Laboratory data

By experiment, one obtains for La2CuO4 (in-plane oxygen, approximate, for Cu-O, in the basal plane) a bond length of 1.9 Å.
By experiment, one obtains for Sr1.9Eu0.1Si5N8 (Pmn21, shortest, Sr/Eu1-N5, for Sr-N) a bond length of 2.536 Å.
Measurements on Pt3O4 (Pm-3n, powder, NaxPt3O4 type, for Pt-O) yield a bond length of 1.974 Å.
By experiment, one obtains for CdSiAs2 (I-42d, chalcopyrite, for Cd-As) a bond length of 2.662 Å.
Measurements on BiVO4 (pucherite, for Bi-O) yield a bond length of 2.19 Å.
Measurements on N2O4 (monoclinic, unstable form, for N-O) yield a bond length of 1.21 Å.
Measurements on Al2O3 (R-3c, corundum, shorter of two Al-O distances, for Al-O) yield a bond length of 1.855 Å.
Measurements on Fe0.5Ni0.5Sb3 (Im-3, skutterudite, longer edge of anion ring, for Sb-Sb, 298 K) yield a bond length of 3 Å.